Experimental results

Experiment gives BaO2 (298 K) a heat capacity of 67 J/(mol K).
Experiment gives Cu (mean over 15 to 100 C, approximate, 288 to 373 K) a heat capacity of 25 J/(mol K).
Experiment gives Ag (commercially pure, 298 K) a heat capacity of 25 J/(mol K).
Experiments find that Nb2C (300 K) has a heat capacity of 61 J/(mol K).
Experiments find that ScN has a heat capacity of 37 J/(mol K).
Experiments find that NaAlSi2O6(H2O) (analcime, 298 K) has a heat capacity of 210 J/(mol K).
Experiments find that Pd (mean over the range, 273 to 373 K) has a heat capacity of 26 J/(mol K).
Experiments find that Ag2S (alpha, orthorhombic, 298 K) has a heat capacity of 77 J/(mol K).
Experiments find that As (α-metallic) has a heat capacity of 25 J/(mol K).
Experiments find that Nb (Im-3m, bcc, 293 K) has a heat capacity of 25 J/(mol K).
Experiment gives BaSO4 (barytes, mean over 0-100 C, 273 to 373 K) a heat capacity of 107 J/(mol K).
Experiment gives W a heat capacity of 24 J/(mol K).
Experiments find that K2Cr2O7 (mean over range, 289 to 371 K) has a heat capacity of 233 J/(mol K).
Experiments find that V (average over 0-100 °C, 273 to 373 K) has a heat capacity of 25 J/(mol K).
Experiment gives Fe2O3 (hematite) a heat capacity of 107 J/(mol K).
Experiments find that Cr (near room temperature) has a heat capacity of 23 J/(mol K).
Experiment gives Zn (at about 50 C, 323 K) a heat capacity of 25 J/(mol K).
Experiment gives U (orthorhombic) a heat capacity of 28 J/(mol K).
Experiment gives Pb3O4 (298 K) a heat capacity of 147 J/(mol K).
Experiments find that Ge2Sb2Te5 has a heat capacity of 220 J/(mol K).
Experiment gives KOH (298 K) a heat capacity of 66 J/(mol K).
Experiment gives MgO (Fm-3m, periclase, 298 K) a heat capacity of 37 J/(mol K).
Experiments find that LiBr (Fm-3m, rock-salt, 298 K) has a heat capacity of 52 J/(mol K).
Experiments find that Na2SO4 (mean over the temperature range, 301 to 330 K) has a heat capacity of 136 J/(mol K).